Values from experiment

MgCl2 (R-3m, at 589 nm, chloromagnesite, in the basal plane) was studied experimentally, and its refractive index equals 1.7.
As measured, Al2O3 (at 1000 nm, sapphire, in the basal plane) is found to have a refractive index of 1.8.
As measured, Ca5Si6O16(OH)2(H2O)6 (Imm2, at 589 nm, plombierite, least principal value) is found to have a refractive index of 1.6.
As measured, CePO4(H2O) (at 589 nm, rhabdophane, natural mineral, mixed rare earths, in the basal plane) is found to have a refractive index of 1.7.
Na3Ir(SO3)3(NH3)3(H2O)6 (at 589 nm, along c) was studied experimentally, and its refractive index equals 1.5.
Ta2O5 (film, at 300 nm) was studied experimentally, and its refractive index equals 2.5.
ZnO (powder, pigment, single average value) was studied experimentally, and its refractive index equals 2.
As measured, Si2O3 (film, at 550 nm, substrate at 303 K) is found to have a refractive index of 1.6.
As measured, K2CrO4 (Pnma, at 589 nm, H1_6, least principal value) is found to have a refractive index of 1.7.
As measured, (NH4)3Nb(SO4)4 (at 589 nm, least principal value) is found to have a refractive index of 1.5.
As measured, GaSe (at 514 nm, coarsely rounded value) is found to have a refractive index of 3.
MgF2 (middle of the visible, about 550 nm) was studied experimentally, and its refractive index equals 1.4.
MgCrO4(H2O)7 (at 656 nm, middle principal value) was studied experimentally, and its refractive index equals 1.5.
TiO2 (film, at 640 nm, 280 nm thick, substrate at 250 C) was studied experimentally, and its refractive index equals 2.5.
As measured, Al3BO6 (at 589 nm, greatest principal value) is found to have a refractive index of 1.6.
As measured, Ca8(B6O11)3Cl4(H2O)4 (P1, at 589 nm, parahilgardite, least principal value) is found to have a refractive index of 1.6.
As measured, CaMn(SiO3)2(OH)(H2O)2 (at 589 nm, ruizite, greatest principal value) is found to have a refractive index of 1.7.
Ca5(SiO4)2(SO4) (Pnma, at 589 nm, silicocarnotite type, greatest principal value) was studied experimentally, and its refractive index equals 1.6.
As measured, Ni (film, at 10500 nm, evaporated) is found to have a refractive index of 8.9.
As measured, AgInSe2 (at 1600 nm, along c, 298 K) is found to have a refractive index of 2.7.
Zn (at 668 nm, 298 K) was studied experimentally, and its refractive index equals 2.6.
KGaOCO3(H2O) (at 589 nm, greatest principal value) was studied experimentally, and its refractive index equals 1.6.
Al2O3 (R-3c, at 589 nm, corundum, sapphire gem, along c) was studied experimentally, and its refractive index equals 1.8.
LiIO3 (at 354.7 nm, along c) was studied experimentally, and its refractive index equals 1.8.